(UO2)Na2P2O7 was studied experimentally, and its unit cell equals a = 13.259 Å, b = 8.127 Å, c = 6.973 Å.